{"formula": "CeTiO3 (perovskite, complex antiferromagnet)", "source": "lab-measured", "magnetic order": "antiferromagnetic"}
{"formula": "DyBa2Cu3O6.9 (Dy moments, superconducting sample, oxygen content approximate)", "source": "lab-measured", "magnetic order": "antiferromagnetic"}